Q: What melting point has been measured for TeBr2?
A: 483 K.

Task: give the experimental result for Si (Fd-3m, diamond).
Answer: melting point 1680 K

Q: What melting point has been measured for BeO (beta)?
A: 2820 K.

Q: What melting point has been measured for ZnS (wurtzite)?
A: 2120 K.

Task: give the experimental result for W2C (pseudohexagonal (orthorhombic)).
Answer: melting point 3000 K

Task: give the experimental result for Al2O3 (ceramic, alumina).
Answer: melting point 2320 K

Q: What melting point has been measured for Li2SO4 (cubic)?
A: 1130 K.

Task: give the experimental result for SiH2Cl2.
Answer: melting point 151 K